Experimental results

BaTiO3 (AC field extrapolated to 0 kV/cm, 93 K) by measurement -> static permittivity 250